Experimental results

According to lab measurements, Zn3Cu2(OH)6(SO4)2(H2O)4 (christelite) has a unit cell of b = 6.34 Å, c = 10.47 Å.
According to lab measurements, ZrC has a unit cell of a = 4.69 Å.